composition	hole mobility (measured) [cm²/(V s)]
ZnSb	350